Values from experiment

Q: What refractive index has been measured for C (Fd-3m, at 589 nm, diamond, bort variety)?
A: 2.4.

Task: give the experimental result for Mg3(PO4)2(H2O)8 (at 589 nm, bobierrite).
Answer: refractive index 1.5

Q: What refractive index has been measured for BaB2O4 (at 1014 nm, in the basal plane)?
A: 1.6561.

Task: give the experimental result for Ag (at 2000 nm).
Answer: refractive index 0.68

Q: What refractive index has been measured for Na2CO3 (at 589 nm, natrite, least principal value)?
A: 1.41.

Q: What refractive index has been measured for KNaFeSi4O10 (P-1, at 589 nm, fenaksite, natural sample, least principal value)?
A: 1.541.

Task: give the experimental result for CsAl(SO4)2(H2O)12 (at 431 nm, alum, relative to air, 288 to 298 K).
Answer: refractive index 1.4682

Task: give the experimental result for ZnS (at 500 nm).
Answer: refractive index 2.41

Task: give the experimental result for Ca(IO3)2 (at 589 nm, lautarite, greatest principal value).
Answer: refractive index 1.888

Task: give the experimental result for MgF2 (film, wavelength not stated explicitly).
Answer: refractive index 1.38

Task: give the experimental result for CaSiO3 (at 589 nm, middle principal value).
Answer: refractive index 1.611

Task: give the experimental result for LaF3 (film, at 550 nm, deposited at 300 C).
Answer: refractive index 1.65